Laboratory data

WSi2 (I4/mmm, ceramic, C11b, 100 g load, hot-pressed) | lab-measured | microindentation hardness 1090 kgf/mm²